Bi₄B₂O₉
Bandgap: 3.02 eV

boron subphosphide
Bandgap: 3.3 eV

dicobalt boride (Co₂B)
Bandgap: 0 eV

trinickel boride (Ni₃B)
Bandgap: 0 eV